Tb3Co11B4 by measurement -> magnetic order ferrimagnetic
UP0.70Se0.30 (type IA) by measurement -> magnetic order antiferromagnetic